[measured] BaSr2CaCu4O8: superconducting temperature = 90 K
[measured] Ti (film, approximate, 40 nm thick patterned film on Si): superconducting temperature = 0.38 K
[measured] IrTe3 (Pa-3, C2): superconducting temperature = 1.2 K
[measured] Sn (film, evaporated film): superconducting temperature = 3.9 K